Task: give the experimental result for CaAl12O19 (273 to 1073 K).
Answer: linear thermal expansion coefficient 8.8 10⁻⁶/K

Task: give the experimental result for Gd2(MoO4)3 (along a, 313 K).
Answer: linear thermal expansion coefficient 18.3 10⁻⁶/K